Values from experiment

[measured] Li2O: melting point = 1700 K
[measured] O2 (solid, at 1 atm): melting point = 54.39 K
[measured] SrTiO3: melting point = 2358 K
[measured] H2O (ice): melting point = 273.2 K
[measured] Pt (fcc): melting point = 2044 K
[measured] V: melting point = 2191 K
[measured] Cu2Se: melting point = 1386 K
[measured] Xe (solid): melting point = 162 K